Researchers measured Rb2Fe(SO4)2(H2O)6 (at 589 nm, least principal value) and found that its refractive index is 1.4812.
When BaSi2O5 (Pnma, at 589 nm, sanbornite, greatest principal value) is measured, the refractive index is 1.625.
Researchers measured TiO2 (P42/mnm, at 750 nm, rutile, in the basal plane) and found that its refractive index is 2.533.
Researchers measured GaP (at the band-gap energy) and found that its refractive index is 3.5.
When Si (at 633 nm) is measured, the refractive index is 3.8.
When Be5Si2O7(OH)4 (at 589 nm, sphaerobertrandite, least principal value) is measured, the refractive index is 1.595.
When H6U(UO2SiO4)6(H2O)30 (P21/c, at 589 nm, swamboite, least principal value) is measured, the refractive index is 1.64.
Researchers measured Al2Si2O5(OH)4 (powder, kaolinite, pigment, single average value) and found that its refractive index is 1.56.
Researchers measured Mg2Al4Si5O18 (at 589 nm, cordierite, least principal value) and found that its refractive index is 1.54.
When Ca2B5O8(OH)2Cl (P1, at 589 nm, parahilgardite, middle principal value) is measured, the refractive index is 1.636.
Researchers measured K2Cu2O(SO4)2 (at 589 nm, greatest principal value) and found that its refractive index is 1.695.
When Fe3(PO4)2 (P21/c, at 589 nm, sarcopside, natural mineral, greatest principal value) is measured, the refractive index is 1.73.
When Na6Si13O29(H2O)11 (at 589 nm, α, greatest principal value) is measured, the refractive index is 1.485.
When Ta2O5 (film, at 350 nm) is measured, the refractive index is 2.31.
Researchers measured NaNO3 (at 687 nm, in the basal plane) and found that its refractive index is 1.5793.
Researchers measured InP (at 2000 nm, 77 K) and found that its refractive index is 3.106.
When Na2Sr3Zr(CO3)6(H2O)3 (at 589 nm, weloganite, greatest principal value) is measured, the refractive index is 1.648.
Researchers measured (NPF2)4 (at 589 nm, greatest principal value, 293 K) and found that its refractive index is 1.463.
Researchers measured W (at 580 nm, probably evaporated film) and found that its refractive index is 2.76.
Researchers measured Cu (film, at 600 nm, thick annealed film) and found that its refractive index is 0.17.
When MgF2 (at 1000 nm, Kodak Irtran 1) is measured, the refractive index is 1.378.
When BaAl2(PO4)2(OH)2 (at 589 nm, jagowerite, middle principal value) is measured, the refractive index is 1.6923.
Researchers measured LiNbO3 (film, at 800 nm, epitaxial, along c) and found that its refractive index is 2.19.
Researchers measured Zn (at 545 nm, in the basal plane) and found that its refractive index is 0.9725.